Experimental results

In the laboratory, SrTiO3 (cubic) shows a linear thermal expansion coefficient of 9.4 10⁻⁶/K.
According to lab measurements, Ta2AlC (polycrystal, 211 MAX phase) has a linear thermal expansion coefficient of 8 10⁻⁶/K.